Researchers measured HgBr2 (298 K) and found that its formation enthalpy is -169.4 kJ/mol.

When MoO3(H2O)2 is measured, the formation enthalpy is -1360 kJ/mol.

Researchers measured CeS (298 K) and found that its formation enthalpy is -468 kJ/mol.

When AgNO3 (298 K) is measured, the formation enthalpy is -129.39 kJ/mol.

Researchers measured PbO (red form) and found that its formation enthalpy is -219.2 kJ/mol.

When TiN (298 K) is measured, the formation enthalpy is -338.1 kJ/mol.

Researchers measured CaTiSiO5 (298 K) and found that its formation enthalpy is -2602.2 kJ/mol.

When Li3AlF6 (298 K) is measured, the formation enthalpy is -3383.6 kJ/mol.

When KH is measured, the formation enthalpy is -58.99 kJ/mol.

When Mg5Al2Si3O10(OH)8 (chlorite, 298 K) is measured, the formation enthalpy is -8857.4 kJ/mol.

Researchers measured Ce2O3 (P-3m1, A-type (hexagonal), 298.15 K) and found that its formation enthalpy is -1820 kJ/mol.

Researchers measured MgS2O3(H2O)3 (298 K) and found that its formation enthalpy is -1947.1 kJ/mol.